Laboratory data

composition, source, density [g/cm³]
"Er6NiGe2S14 (hexagonal, calculated from lattice parameters)", measured, 5.896
"Cs6Mo24Se26 (R-3, X-ray density from lattice parameters)", measured, 6.18